formula & method & ordered moment [μB] \\
\hline
YbVO3 (distorted perovskite, for V, 4.2 K) & experiment & 1.2 \\
TbFe3(BO3)4 (for Tb) & experiment & 8.6 \\
CePdAl (for Ce) & experiment & 1.6 \\
Cr (bcc, amplitude of incommensurate spin density wave, for Cr) & experiment & 0.62 \\
Ni52Mn26Ga22 (Fm-3m, L2_1, Ni on Ni site, austenite close below Curie temperature, 2 T, for Ni) & experiment & 0.131 \\
Fe0.98Mn0.02 (bcc, dilute Mn impurity in Fe, uncertainty 0.3, for Mn, 298 K) & experiment & 0.6 \\
Nd2Fe12Si2B (P42/mnm, 4c site, for Fe, 2 K) & experiment & 1.9 \\
CeRh3B2 (for Ce) & experiment & 0.56 \\
ZnCMn3 (cubic ferromagnetic phase, for Mn) & experiment & 1.57 \\
BaCo2(AsO4)2 (R-3, helimagnetic, moments in (001) plane, for Co, 4.2 K) & experiment & 2.9 \\
Fe2SiO4 (Pnma, fayalite, M2 site, for Fe, 10 K) & experiment & 4 \\
Tb0.803Pr0.197 (P63/mmc, hcp, average over Tb and Pr atoms, ferromagnetic phase, first martensite cycle, for Tb/Pr, in the basal plane, 4.2 K) & experiment & 6.42 \\
NpAs (NaCl type, for Np) & experiment & 2.5 \\
DyVO4 (for Dy, 1.5 K) & experiment & 9.1 \\
Fe0.70Ni0.15Cr0.15 (fcc, sublattice moment, average over all atoms, along [001], 4.2 K) & experiment & 0.3 \\
Fe2TiO4 (for Fe, 4.2 K) & experiment & 4.2 \\